{"formula": "ZnO (P63mc, film, wurtzite, Al-doped, on SrTiO3, deposited at 500 C, 300 K)", "source": "measured", "unit cell": "a = 3.25 Å, c = 5.21 Å"}
{"formula": "Fe (Im-3m, α (bcc), 1185 K)", "source": "measured", "unit cell": "a = 2.892 Å"}
{"formula": "KMg3AlSi3O10(OH)2 (phlogopite, natural mineral, F partly replaces OH)", "source": "measured", "unit cell": "a = 5.33 Å, b = 9.23 Å, c = 20.52 Å"}
{"formula": "Pt3Ga (Pm-3m, L1_2)", "source": "measured", "unit cell": "a = 3.893 Å"}
{"formula": "CeCr2.8Al9.2 (I4/mmm, ThMn12 type)", "source": "measured", "unit cell": "a = 9.11 Å, c = 5.28 Å"}
{"formula": "ZrGeO4 (I41/a, scheelite type)", "source": "measured", "unit cell": "a = 4.87 Å, c = 10.57 Å"}
{"formula": "NaFe3(SO4)2(OH)6 (natrojarosite, synthetic)", "source": "measured", "unit cell": "a = 7.329 Å"}
{"formula": "Mo3Os (Pm-3n, A15)", "source": "measured", "unit cell": "a = 4.97 Å"}
{"formula": "K2SeO4 (298 K)", "source": "measured", "unit cell": "a = 7.7 Å, b = 6 Å, c = 10.5 Å"}
{"formula": "CsMnF3 (P63/mmc, 6H)", "source": "measured", "unit cell": "a = 6.21 Å, c = 15.07 Å"}
{"formula": "P3N3Br6", "source": "measured", "unit cell": "a = 14.43 Å, b = 13.36 Å, c = 6.63 Å"}
{"formula": "CaHPO4 (monetite)", "source": "measured", "unit cell": "a = 6.9 Å, b = 6.65 Å, c = 7 Å"}
{"formula": "WC (hexagonal)", "source": "measured", "unit cell": "a = 2.9 Å, c = 2.83 Å"}
{"formula": "WO3 (monoclinic)", "source": "measured", "unit cell": "a = 7.297 Å, b = 7.539 Å, c = 7.686 Å"}
{"formula": "CuZn(CO3)(OH)2 (rosasite, monoclinic cell, P2_1/m or P2_1)", "source": "measured", "unit cell": "a = 9.366 Å, b = 12.116 Å, c = 3.127 Å"}
{"formula": "K0.58ZrS2 (powder)", "source": "measured", "unit cell": "a = 3.637 Å, c = 23.22 Å"}